Values from experiment

[experimental] Fe (self-interstitial, accepted value, for Fe): interstitial migration energy = 0.33 eV
[experimental] CaF2 (for F): interstitial migration energy = 0.79 eV
[experimental] Co (for Co): interstitial migration energy = 0.1 eV
[experimental] Ge (for Ge, 200 K): interstitial migration energy = 0.6 eV
[experimental] Pd (for Pd): interstitial migration energy = 0.1 eV
[experimental] CeO2 (attributed, from defect recovery after ion irradiation, for O): interstitial migration energy = 1 eV
[experimental] Si (positively charged interstitial Fe, introduced by quenching, for Fe): interstitial migration energy = 0.78 eV
[experimental] AgCl (Fm-3m, rocksalt, jump types not distinguished, Debye-Hückel corrected, for Ag): interstitial migration energy = 0.055 eV